Laboratory data

- AlN (P63mc, wurtzite, direct, 5 K): band gap (lab-measured) 6.3 eV
- SiC (P63mc, 6H, indirect, 0 K): band gap (lab-measured) 2.92 eV